Reported measurements

As measured, Cu3.39Fe0.61S4 (P-3m1, nukundamite) is found to have a unit cell of a = 3.783 Å, c = 11.195 Å.
As measured, ZnS (P63mc, wurtzite) is found to have a unit cell of a = 3.83 Å, c = 6.25 Å.
LiMnTiO4 (spinel) was studied experimentally, and its unit cell equals a = 8.3 Å.
As measured, TiHf1.03 (P63/mmc, α (hcp)) is found to have a unit cell of a = 3.085 Å, c = 4.878 Å.
Li0.25Mg1.72Ti1.03O3.8F0.2 (Fd-3m, spinel) was studied experimentally, and its unit cell equals a = 8.436 Å.
K2Cr2O7 (lopezite, triclinic cell) was studied experimentally, and its unit cell equals a = 7.52 Å, b = 13.43 Å, c = 7.39 Å.
KCrP2O7 (NaFeP2O7 (I) type) was studied experimentally, and its unit cell equals a = 7.337 Å, b = 9.892 Å, c = 8.151 Å.
As measured, LaNi4Mn (P6/mmm, powder, CaCu5 type, nominal composition) is found to have a unit cell of a = 5.089 Å, c = 4.082 Å.
AmF4 (monoclinic ZrF4 type, body-centred I2/c setting) was studied experimentally, and its unit cell equals a = 10.1 Å, b = 10.45 Å, c = 8.18 Å.
Tm5S7 was studied experimentally, and its unit cell equals a = 12.628 Å, b = 3.761 Å, c = 11.462 Å.
LuH2.9 (hexagonal, X-ray pseudo-cell) was studied experimentally, and its unit cell equals a = 3.573 Å.
CsSc(B2P3O11(OH)3) (orthorhombic) was studied experimentally, and its unit cell equals c = 10.384 Å.